Measured properties

Researchers measured Re (at 436 nm, abraded surface) and found that its extinction coefficient is 2.97. Researchers measured Zn (at 398.2 nm) and found that its extinction coefficient is 2.917. When Al2O3 (at 76.2 nm) is measured, the extinction coefficient is 0.92. When Au (at 1510 nm, 298 K) is measured, the extinction coefficient is 9.58. Researchers measured As28Se72 (amorphous, film, at 632.8 nm, before light exposure) and found that its extinction coefficient is 0.039. Researchers measured Tl (film, at 420 nm) and found that its extinction coefficient is 2.0312. When Pt (at 633 nm) is measured, the extinction coefficient is 4.15. Researchers measured Cr (at 589 nm, 300 K) and found that its extinction coefficient is 4.39.